Experimental results

Co2N (CaCl2 type (C35)) | lab-measured | unit cell a = 2.85 Å, b = 4.61 Å, c = 4.34 Å
Er1.6Pr0.4Co13Mn4 (P63/mmc, Th2Ni17 type) | lab-measured | unit cell a = 8.393 Å, c = 8.241 Å